Experimental results

Experiment gives Pb (293 K) a thermal conductivity of 34.6 W/(m K).
Experiment gives Al70Ni15Co15 (decagonal quasicrystal, in quasiperiodic plane, in the basal plane, 298 K) a thermal conductivity of 2.5 W/(m K).
Experiments find that SiO2 (amorphous, film, LPCVD, 2000 nm thick, 2120 kg/m3, 300 K) has a thermal conductivity of 0.88 W/(m K).
Experiment gives Be (1000 K) a thermal conductivity of 89 W/(m K).
Experiments find that SiO2 (amorphous, silica glass, 296 K) has a thermal conductivity of 1.6 W/(m K).
Experiment gives Si (Fd-3m, 500 K) a thermal conductivity of 73.6 W/(m K).
Experiment gives MoSi2 (tetragonal, 1673 K) a thermal conductivity of 30 W/(m K).
Experiments find that Ag has a thermal conductivity of 390 W/(m K).
Experiment gives Pb (298 K) a thermal conductivity of 35.33 W/(m K).
Experiment gives Ti (commercially pure, 293 K) a thermal conductivity of 22 W/(m K).
Experiments find that Fe2O3 (hematite, average of literature measurements, mostly 20-35 C, 298 K) has a thermal conductivity of 12.8 W/(m K).
Experiment gives MgAl2O4 (ceramic, spinel, 3-10% porosity, 1273 K) a thermal conductivity of 5.4 W/(m K).
Experiment gives KCl (500 K) a thermal conductivity of 3.8 W/(m K).
Experiment gives Ti (hexagonal, 298 K) a thermal conductivity of 21.9 W/(m K).
Experiment gives AlN (ceramic, spark plasma sintered with Y2O3-CaO-B additive) a thermal conductivity of 90 W/(m K).
Experiment gives AlN (ceramic, porosity below 0.3%, 300 K) a thermal conductivity of 260 W/(m K).